Experimental results

formula	Schottky barrier for holes (experimental) [eV]
Si (chemically prepared surface, with Au, 300 K)	0.25
GaP (interface Fermi level relative to valence-band maximum, with Al)	1.17
Si (p-type substrate, with ErSi)	0.84
InAs (vacuum cleaved and chemically prepared, with Au, 77 K)	0.47
InP ((100) face, in situ cleaned, p-type, with Au)	0.62
C (Fd-3m, diamond, chemically cleaned surface, with Au)	2
Si (p-type, with Ag, 300 K)	0.54
Si ((111) face, epitaxial MBE silicide film, Si-deficient ErSi2-x, with ErSi2, 298 K)	0.74
Si ((100) face, 1e+17 carriers per cm³, p-type, epitaxial NiSi2, facet bars on ~10% of interface area, with NiSi2)	0.73
C (film, diamond, polycrystalline, boron-doped, 0.1 um undoped diamond interlayer, in air, with Pd, 300 K)	0.55
Si (p-type, after 550 C sintering, with Al)	0.35
CuInSe2 (I-42d, chalcopyrite, effective barrier height, with Al)	0.48